Values from experiment

compound & method & refractive index \\
\hline
LiAlSi2O6 (at 589 nm, spodumene, greatest principal value) & experiment & 1.672 \\
Na0.87Ca0.13Al1.13Si2.87O8 (at 589 nm, oligoclase, greatest principal value) & experiment & 1.543 \\
Te (at 627 nm, in the basal plane) & experiment & 5.97 \\
Si (at 3000 nm, low resistivity p- or n-type) & experiment & 3.4324 \\
NaCaAlF6(H2O) (at 589 nm, pachnolite, optically anisotropic) & experiment & 1.413 \\
CaB3O5(OH) (P21/c, at 589 nm, fabianite, middle principal value) & experiment & 1.6375 \\
GeTe (distorted rock-salt, electronic part, low-frequency (long-wavelength) limit) & experiment & 6 \\
(NH4)AlSi3O8 (at 589 nm, buddingtonite, greatest principal value) & experiment & 1.534 \\
ZnSe (nominal over transparency range) & experiment & 2.49 \\
Sb2S3 (powder, at 671 nm, isotropic red pigment) & experiment & 2.65 \\
Ge (Fd-3m, diamond structure, long-wavelength limit, below the gap, 300 K) & experiment & 4 \\
GaSb (at 10600 nm) & experiment & 3.843 \\
SiO2 (amorphous, average refractive index) & experiment & 1.458 \\
MnGaF5(H2O)7 (at 589 nm, orthorhombic) & experiment & 1.45 \\
ZnS (at 10000 nm) & experiment & 2.1983 \\
K2MnF5 (at 486 nm, middle principal value) & experiment & 1.443 \\
Be2SiO4 (R-3, at 670 nm, phenakite, relative to air, along c) & experiment & 1.6664 \\
HgTe (F-43m, zincblende) & experiment & 3.7 \\
NaCl (at 190 nm, 293 K) & experiment & 1.8534 \\
K4Mn2(SO4)4(H2O)3 (at 589 nm) & experiment & 1.512 \\
SrSe (at 589 nm) & experiment & 2.22 \\
ZnTe (F-43m, at 1400 nm, zincblende, 300 K) & experiment & 2.74 \\
Na3CeSi6O15(H2O)6 (at 589 nm, sazhinite, single value) & experiment & 1.528 \\
Al2SiO4F2 (Pnma, topaz, red light, natural Schneckenstein crystal, greatest principal value) & experiment & 1.623 \\